Experiment gives CdIn2Se4 (I-4, β, 300 K) a unit cell of a = 5.81 Å.
Experiments find that NbC (fcc) has a unit cell of a = 4.47 Å.
Experiments find that LiYbO2 (I41/amd, tetragonal, α-LiFeO2 type) has a unit cell of a = 4.39 Å, c = 10.06 Å.
Experiment gives Ni2FeS4 (cubic) a unit cell of a = 9.46 Å.
Experiment gives Ni15Cu65Ge20 (β-Mn type) a unit cell of a = 6.27 Å.
Experiment gives SrCd4.42Zn0.60 (P63/mmc, hP638) a unit cell of a = 16.05 Å, c = 68.42 Å.
Experiment gives MgSO3(H2O)6 (hexagonal) a unit cell of a = 8.84 Å, c = 9.08 Å.
Experiment gives VTa2O6 (P42/mnm, trirutile) a unit cell of a = 4.76 Å, c = 9.16 Å.
Experiments find that Tl0.6Fe2F6 (hexagonal tungsten bronze type) has a unit cell of a = 7.35 Å, c = 7.52 Å.
Experiment gives H2SO4(H2O)4 (P-421c) a unit cell of a = 7.48 Å, c = 6.35 Å.
Experiments find that Al72.5Ni16.5Co11 (decagonal quasicrystal, S1 superstructure, rounded period along tenfold axis, along c) has a unit cell of c = 8 Å.
Experiments find that GdLu3S6 (monoclinic) has a unit cell of a = 10.91 Å, b = 11.18 Å, c = 3.9 Å.
Experiments find that Nb0.445N0.555 (film, tetragonal) has a unit cell of a = 6.87 Å, c = 4.3 Å.
Experiment gives K2NaCaLi3(Be6P6O24(OH)2)(H2O)4 (P63, tiptopite) a unit cell of a = 11.65 Å, c = 4.69 Å.
Experiment gives HgBa2Ca2Cu3O8 (tetragonal 1223) a unit cell of a = 3.86 Å.
Experiments find that Ni0.993P0.007 (Fm-3m, powder, Cu type, annealed at 700 °C, 298 K) has a unit cell of a = 3.52 Å.
Experiments find that NdMn2Ge1.6Si0.4 (powder, 300 K) has a unit cell of a = 4.08 Å, c = 10.83 Å.
Experiments find that Li (293 K) has a unit cell of a = 3.51 Å.
Experiment gives K2SO4 (arcanite) a unit cell of a = 5.77 Å, b = 10.07 Å, c = 7.48 Å.
Experiment gives Pr0.5Ca0.5MnO3 (orthorhombic perovskite) a unit cell of a = 5.39 Å, b = 5.4 Å.
Experiments find that Rb3P3O9(H2O) has a unit cell of a = 10.24 Å, b = 7.78 Å, c = 7.81 Å.
Experiment gives WC (P-6m2, hexagonal) a unit cell of a = 2.9 Å, c = 2.83 Å.
Experiments find that NaSc(WO4)2 has a unit cell of a = 5.08 Å, b = 11.2 Å, c = 5.08 Å.
Experiment gives GdCa4O(BO3)3 a unit cell of c = 3.56 Å.
Experiments find that Pr2O2SO4 (powder, orthorhombic) has a unit cell of b = 4.15 Å.
Experiments find that SmCl3(H2O)6 has a unit cell of a = 9.6 Å, b = 6.61 Å, c = 8 Å.
Experiment gives SrAl (cubic) a unit cell of a = 12.76 Å.
Experiments find that Mo2C (P63/mmc, hexagonal close-packed L'3) has a unit cell of a = 3.01 Å.
Experiment gives AlSc (Pm-3m, CsCl type, 298 K) a unit cell of a = 3.45 Å.
Experiment gives PbO2 a unit cell of a = 4.95 Å.
Experiment gives Ce0.4Nd0.6Al2 a unit cell of a = 8.03 Å.
Experiment gives K0.44Cr2F6 (hexagonal tungsten bronze type) a unit cell of a = 7.29 Å, c = 7.37 Å.